Values from experiment

composition & method & breakdown field [MV/cm] \\
\hline
Si (Fd-3m, diamond, doping dependent, 300 K) & experiment & 0.3 \\
Al2O3 (ceramic, 96-99.5% purity) & experiment & 0.1 \\
SiO2 (amorphous, maximum reported value, 300 K) & experiment & 30 \\
Na0.2Bi0.2Sr0.6TiO3 (film, Mn-doped, 190 nm sol-gel film) & experiment & 3.1 \\